For PtS2, the forbidden gap is around 0.95 eV. How wide is the forbidden gap in RuAsS? It's around 1.2 eV.